Laboratory data

Researchers measured Rh (sublimation enthalpy at 298.15 K, 298 K) and found that its cohesive energy is 558 kJ/mol.
Researchers measured Te (enthalpy of atomization from standard state, 298 K) and found that its cohesive energy is 197 kJ/mol.
Researchers measured Fe (heat of sublimation at 25 C, 298 K) and found that its cohesive energy is 398.6 kJ/mol.
Researchers measured Bi (atomisation enthalpy at 298 K, 298 K) and found that its cohesive energy is 209.6 kJ/mol.
Researchers measured Tl (sublimation enthalpy to atoms) and found that its cohesive energy is 182.2 kJ/mol.
Researchers measured Hg (solid, sublimation energy) and found that its cohesive energy is 62 kJ/mol.
Researchers measured K (enthalpy of atomisation) and found that its cohesive energy is 89.24 kJ/mol.
Researchers measured S (rhombic, enthalpy of atomization, as heat of formation of S gas, 298 K) and found that its cohesive energy is 274 kJ/mol.
When Th (enthalpy of atomisation at 298.15 K, 298.15 K) is measured, the cohesive energy is 598.3 kJ/mol.
Researchers measured PbS (298 K) and found that its cohesive energy is 574.2 kJ/mol.
Researchers measured HgS (298 K) and found that its cohesive energy is 398.3 kJ/mol.
Researchers measured Ne (solid, 0 K) and found that its cohesive energy is 1.92 kJ/mol.
When Dy (enthalpy of sublimation at 298 K, 298 K) is measured, the cohesive energy is 290.4 kJ/mol.
Researchers measured Hf (heat of atomisation) and found that its cohesive energy is 619 kJ/mol.
When Y (enthalpy of formation of monatomic gas) is measured, the cohesive energy is 425 kJ/mol.
When Ba (sublimation enthalpy) is measured, the cohesive energy is 177.8 kJ/mol.